In the laboratory, SiO2 (quartz) shows a piezoelectric coefficient e11 of 0.171 C/m².